Reported measurements

Rh2Si (Pnma, PbCl2 type) | lab-measured | density 9.899 g/cm³
ZnS (multispectral-grade CVD, 298 K) | lab-measured | density 4.09 g/cm³
BaZrO3 (Pm-3m, cubic perovskite) | lab-measured | density 6.24 g/cm³
Rb4CdAs2S9 (triclinic, calculated from X-ray cell, 173 K) | lab-measured | density 3.239 g/cm³
Hg3O2SO4 (P3121) | lab-measured | density 8.52 g/cm³
Ag2.79Ba6Sn4.30S16 (cubic) | lab-measured | density 4.433 g/cm³
ZrC0.16N0.65 (Fm-3m, polycrystal, NaCl type) | lab-measured | density 7.007 g/cm³
Ag (initial density of shock-wave samples) | lab-measured | density 10.49 g/cm³
Pb2Mn2Si2O9 (kentrolite) | lab-measured | density 6.27 g/cm³
W (technically pure, 298 K) | lab-measured | density 19.416 g/cm³
(CaO)3(Al2O3)(CaCl2)3(H2O)30 | lab-measured | density 1.69 g/cm³
PuH3 (hexagonal) | lab-measured | density 9.61 g/cm³
Tb2Si2O7 (powder, type B (triclinic)) | lab-measured | density 6.04 g/cm³
W2C (hexagonal, theoretical density) | lab-measured | density 17.2 g/cm³
ZrSi2 (theoretical density) | lab-measured | density 4.9 g/cm³
Pd3Pb2Se2 (directly measured, not X-ray) | lab-measured | density 9.89 g/cm³
SrCO3 (Pnma, strontianite, specific gravity of natural mineral) | lab-measured | density 3.7 g/cm³
Er3Fe5O12 (Ia-3d, garnet) | lab-measured | density 6.86 g/cm³
Ba2SnSi2O7S (tetragonal, calculated from X-ray cell) | lab-measured | density 4.8881 g/cm³
NaBO2 (R-3c, trigonal) | lab-measured | density 2.464 g/cm³
ZrGeTe (tetragonal, X-ray density) | lab-measured | density 7.66 g/cm³
HgSe (F-43m, zincblende, calculated from crystal structure) | lab-measured | density 8.24 g/cm³
Ca3N2 (Ia-3, cubic D5_3) | lab-measured | density 2.54 g/cm³
Ca5Mn(Si3O9)2 (P-1, dalnegorskite, calculated from X-ray cell, natural sample with some Fe on Mn site) | lab-measured | density 3.062 g/cm³